Reported measurements

[experimental] Si (interstitial diffuser, for S, 1323 to 1643 K): activation energy of diffusion = 2.2 eV
[experimental] Zr2PdH1.94 (tetragonal, for H, 260 to 540 K): activation energy of diffusion = 0.37 eV
[experimental] Si (effective diffusivity of interstitial, kick-out mechanism, highly dislocated Si, for Au, 1223 to 1563 K): activation energy of diffusion = 1.7 eV
[experimental] SiO2 (amorphous, film, AsH3 source, O2+N2, for As): activation energy of diffusion = 4.88 eV